Band gap
- HgGaInS4: 2.41 eV
- Y2GdSbO7: 2.44 eV